Experimental results

## Al2O3 (R-3c, (0001) face, α, liquid metal, with Pt)
Experimental results
work of adhesion: 2.16 J/m²

## Al2O3 ((0001) face, liquid metal, with Cr)
Experimental results
work of adhesion: 2.02 J/m²

## SiC (ceramic, liquid metal with 33.6 at% Si, hot-pressed SiC with B4C, with Ni, 1773 K)
Experimental results
work of adhesion: 1.936 J/m²

## C (graphite, liquid metal, with Ag, 1273 K)
Experimental results
work of adhesion: 0.25 J/m²